- Ni0.82Fe0.18 (film): electron mean free path (measured) 30 nm
- Au (film, hot electrons at 1 eV, Au base between n-Si and n-Ge, 298 K): electron mean free path (measured) 22 nm